Reported measurements

Measurements on Fe17Gd2 (P63/mmc, Th2Ni17 type) yield a unit cell of a = 8.45 Å. By experiment, one obtains for BiInO3 (orthorhombic) a unit cell of a = 5.96 Å, b = 5.6 Å, c = 8.39 Å.